Experimental results

By experiment, one obtains for Al2O3 (film, at 550 nm, indicative, varies with preparation) a refractive index of 1.671. By experiment, one obtains for ZnS (F-43m, at 600 nm, sphalerite) a refractive index of 2.36. By experiment, one obtains for CdTe (at 1000 nm, cubic (-43m)) a refractive index of 2.77. Measurements on SiO2 (amorphous, at 633 nm, fused silica) yield a refractive index of 1.46. Measurements on SrTiO3 (at 656.3 nm, cubic) yield a refractive index of 2.38. Measurements on TiO2 (film, at 700 nm) yield a refractive index of 2.69. Measurements on Sb2Se3 (at 800 nm, crystalline state) yield a refractive index of 4.939. By experiment, one obtains for Ag (film, at 1000 nm, 298 K) a refractive index of 0.129. Measurements on LiNbO3 (at 1064.2 nm, Li-rich, Li/Nb = 0.996, vapour transport equilibrated, in the basal plane, 298 K) yield a refractive index of 2.2339. Measurements on Ge (far infrared (terahertz laser range), rounded value) yield a refractive index of 4. By experiment, one obtains for CoSO4(H2O)6 (C2/c, at 589 nm, moorhouseite, middle principal value) a refractive index of 1.497. By experiment, one obtains for Mg2B2O5 (P21/c, at 589 nm, suanite, middle principal value) a refractive index of 1.639. By experiment, one obtains for Ag (at 226 nm, polished) a refractive index of 1.406. Measurements on Ca6Si3O11(OH)2 (P-1, at 589 nm, dellaite, sample with 2V below 30 deg, middle principal value) yield a refractive index of 1.661. By experiment, one obtains for CoPu(NO3)6(H2O)8 (at 589 nm, least principal value) a refractive index of 1.55. By experiment, one obtains for Ba3PuCl9 (at 589 nm) a refractive index of 1.76. By experiment, one obtains for LiYF4 (Nd-doped, in the basal plane, 298 K) a refractive index of 1.45. Measurements on KAl2(PO4)2OH(H2O)2 (at 589 nm, orthorhombic, least principal value) yield a refractive index of 1.536. Measurements on CaAl2Si2O8 (amorphous, at 589 nm, anorthite-composition glass) yield a refractive index of 1.5755. By experiment, one obtains for Na0.33Al1.67Mg0.33Si4O10(OH)2(H2O)4 (at 589 nm, montmorillonite, greatest principal value) a refractive index of 1.513. Measurements on GaAs (at 898 nm, at photon energy 1.38 eV) yield a refractive index of 3.59. By experiment, one obtains for CaNa2P2O7(H2O)4 (Pc, at 589 nm, canaphite, least principal value) a refractive index of 1.496. Measurements on Pd2Si (at 1549.8 nm, hexagonal, along c) yield a refractive index of 2.422. By experiment, one obtains for Sb (at 650 nm, along c) a refractive index of 2.7296. Measurements on Sb2O3 (film, at 366 nm) yield a refractive index of 2.2. Measurements on (NH4)3UO2F5 (tetragonal) yield a refractive index of 1.495. By experiment, one obtains for Si (at 700 nm) a refractive index of 3.787. By experiment, one obtains for SiO2 (at 7000 nm, hexagonal, in the basal plane, 291 K) a refractive index of 1.167. By experiment, one obtains for Ta2O5 (amorphous, film, at 1064 nm, ion beam sputtered, Spector coater) a refractive index of 2.08. By experiment, one obtains for Zn5(OH)6(CO3)2 (at 589 nm, hydrozincite, natural mineral, about 1% Mg on Zn site, least principal value) a refractive index of 1.64. Measurements on SiO2 (amorphous, at 2000 nm, fused silica) yield a refractive index of 1.4382. Measurements on ZnSiF6(H2O)6 (at 589 nm, hexagonal, in the basal plane) yield a refractive index of 1.3824.